Experimental results

| composition | vacancy migration energy [eV], measured |
|---|---|
| CaF2 (Fm-3m, fluorite, for F) | 0.4 |
| NaCl (for Na) | 0.715 |
| AgBr (for Ag) | 0.3556 |
| Th0.95Ce0.05O2 (for O) | 1.25 |
| NaCl (anion vacancy, migration enthalpy, for Cl) | 0.85 |
| W (average of experimental values) | 1.7 |
| NaI (analysis includes long-range electrostatic interactions, for Na) | 0.58 |
| Zr0.88Y0.24O2.12 (fluorite, from oxygen-vacancy mobility, doped with Y2O3, for O) | 0.99 |
| ZnSe (singly charged vacancy, for Zn) | 1.26 |
| UO2 (Fm-3m, fluorite, approximate, inferred from cation diffusion, for U) | 3 |
| KCl (for K) | 0.79 |
| Ce0.94Sm0.06O1.97 (activation energy of oxygen vacancy diffusion within single grains, for O, 253 to 433 K) | 0.66 |
| MgO (for Mg) | 2 |
| Si (neutral vacancy (presumed), high-resistivity p-type under reverse bias) | 0.45 |
| Au (monovacancy, diffusion activation energy minus formation energy) | 0.83 |
| LaGaO3 (perovskite, for O) | 0.727 |
| NaCl (anion diffusion activation energy minus half the Schottky energy, for Cl) | 1.2 |
| NaCl (anion vacancy, for Cl) | 0.85 |
| KCl (for K) | 0.68 |
| Au (fcc, monovacancy, from analysis of self-diffusion data) | 0.89 |
| Au (Fm-3m, fcc) | 0.84 |
| PbF2 (Fm-3m, β, fluorite, 100 ppm La3+ doped, for F) | 0.23 |
| Si (monovacancy, approximate value, for Si) | 0.5 |
| NaCl (anion diffusion activation energy minus half the Schottky energy, for Cl) | 1.3 |